According to lab measurements, Ag (for Ni) has an activation energy of diffusion of 55 kcal/mol.

According to lab measurements, Be (polycrystal, for S, 1328 to 1473 K) has an activation energy of diffusion of 77.2 kcal/mol.